composition	vacancy migration energy (lab-measured) [eV]
Cu (approximate average of experimental values)	0.8
Si (V-- charge state, n-type)	0.18
Zn (P63/mmc, hcp)	0.42
MgO (from anion diffusion, impurity-controlled, for O)	2.42
Au (fcc)	0.7
Bi4Ti3O12 (ceramic, annealed in reducing atmosphere, relaxation activation energy, for O)	0.7
KCl (free vacancy, enthalpy, for K)	0.72
BaF2 (for F)	0.58
Pt	1.42
Ge (singly positive vacancy, irradiated p-type, in dark, from model assignment of annealing stage I, 80 to 140 K)	0.1
LiFePO4 (for Li, along b)	0.6
Si (doubly positive vacancy, V++)	0.32
Pt (single vacancy; self-diffusion activation energy minus vacancy formation energy)	1.56
Li2O (doped samples, for Li)	0.55
Pd (fcc)	1.03
Au (monovacancy, approximate, pure gold at low vacancy concentrations)	0.9